composition, source, electron mobility [cm²/(V s)]
"AgInS2 (4e+15 carriers per cm³, n-type, annealed under S or Se deficiency)", measured, 150
"GaAs (near-intrinsic impurity level, 500 K)", measured, 3200
"SnO2 (P42/mnm, rutile, maximum, PVT-grown, annealed, Hall, 298 K)", measured, 240
"GaAs (approximate value, 298 K)", measured, 8000
"GaAs (pulled, est. impurities 1e17 cm-3, 77 K)", measured, 9000
"SnO2 (1e+18 carriers per cm³, n-type, as-grown, slowly cooled, Hall, 298 K)", measured, 150
"Fe0.9975Pt0.0025Si2 (Cmce, polycrystal, 1.4e+20 carriers per cm³, β, n-type, sintered, about 95% dense, Hall, 300 K)", measured, 0.87
"Ge (intrinsic, nominal value, 298 K)", measured, 3900
"CdTe (near-intrinsic impurity level, 500 K)", measured, 650
"CuInSe2 (I-42d, chalcopyrite)", measured, 320
"InSb (drift, 300 K)", measured, 80000
"GaAs (high purity, lattice-scattering limited, 300 K)", measured, 8500